In the laboratory, Fe3O4 (magnetite, isotropic mean value for mineral) shows a Poisson's ratio of 0.26. According to lab measurements, FeAl2O4 (Fd-3m, spinel, Hill average from single-crystal constants, 298 K) has a Poisson's ratio of 0.324. In the laboratory, Ni (polycrystal, nanocrystalline electrodeposit, grain size 167 nm, quasi-isotropic) shows a Poisson's ratio of 0.3211. According to lab measurements, Lu (P63/mmc, hcp (A3)) has a Poisson's ratio of 0.265. In the laboratory, CaO (isotropic average from elastic moduli, 600 K) shows a Poisson's ratio of 0.213. According to lab measurements, InAs has a Poisson's ratio of 0.3. In the laboratory, Si3N4 (ceramic, typical sintered body) shows a Poisson's ratio of 0.28. In the laboratory, SiC (ceramic, armour-grade tile, density 3.154 g/cm3) shows a Poisson's ratio of 0.13. According to lab measurements, SiO2 (amorphous, film, TEOS-deposited oxide) has a Poisson's ratio of 0.17. In the laboratory, Mg2SiO4 (polycrystal, orthorhombic, isotropic average from single-crystal data, 293 K) shows a Poisson's ratio of 0.239. In the laboratory, LaPO4 shows a Poisson's ratio of 0.28. According to lab measurements, ZrC (Fm-3m, rock salt, from stiffness constants, along [100]) has a Poisson's ratio of 0.17. In the laboratory, SiC (ceramic, α, pressureless-sintered dense commercial ceramic) shows a Poisson's ratio of 0.15. According to lab measurements, InSb (F-43m, zincblende, along [100], 300 K) has a Poisson's ratio of 0.35. In the laboratory, Pd0.9286Al0.0345Ru0.0369 (polycrystal, fcc solid solution, annealed) shows a Poisson's ratio of 0.37. In the laboratory, TlCdF3 (Pm-3m, perovskite (cubic), Hill average from single-crystal constants, 298 K) shows a Poisson's ratio of 0.334.